[measured] FeF3 (canted, weak ferromagnetic component): magnetic order = antiferromagnetic
[measured] CrB2: magnetic order = antiferromagnetic
[measured] Ni(IO3)2(H2O)2: magnetic order = antiferromagnetic
[measured] GdNi5 (Haucke phase): magnetic order = ferromagnetic
[measured] CeSi (commensurately modulated): magnetic order = antiferromagnetic
[measured] Fe0.26W0.74O2.22F0.78 (FeF3 type, hexagonal): magnetic order = antiferromagnetic
[measured] NH4FeF4 (TlAlF4 type): magnetic order = antiferromagnetic
[measured] USnPt (F-43m, MgAgAs type): magnetic order = antiferromagnetic
[measured] DyFeO3 (orthorhombic, canted): magnetic order = antiferromagnetic
[measured] Fe4(Fe(CN)6)3 (Turnbull's blue): magnetic order = ferromagnetic
[measured] KCrS2 (ferromagnetic sheets coupled antiferromagnetically along c): magnetic order = antiferromagnetic
[measured] ErMo6Se8: magnetic order = antiferromagnetic